Values from experiment

NiO (ligand-to-metal charge-transfer gap) by measurement -> optical gap 4.0 eV
Si0.88H0.12 (amorphous, film, hydrogenated amorphous Si, 12 at% H, plasma CVD at 240 C) by measurement -> optical gap 1.75 eV
Si3N4 (amorphous, film, LPCVD at 700-800 C, contains 4-8 at.% H, LPCVD film) by measurement -> optical gap 5.0 eV
SnO2 (P42/mnm, film, rutile, direct, doped with 1 wt% Sb, partly amorphous, reflectance Tauc plot) by measurement -> optical gap 3.79 eV
CdSe (P63mc, wurtzite) by measurement -> optical gap 1.74 eV
SiO2 (quartz) by measurement -> optical gap 8.4 eV
ZnO (mostly optical gaps, may exceed electronic gap) by measurement -> optical gap 3.2 eV
Bi12O15Cl6 (powder, direct, Tauc plot, UV-vis diffuse reflectance) by measurement -> optical gap 2.38 eV
Sb2Se3 (film, deposited at 400 C substrate temperature, transmission and reflection spectra) by measurement -> optical gap 1.26 eV
TiO2 (P42/mnm, rutile, indirect) by measurement -> optical gap 3.0 eV
Cu2ZnSiS4 (powder, β, approximate, absorption edge of α/β mixture, diffuse reflectance) by measurement -> optical gap 3.2 eV
TiO2 (P42/mnm, film, rutile, nanotube array on Ti foil, Tauc plot) by measurement -> optical gap 3.01 eV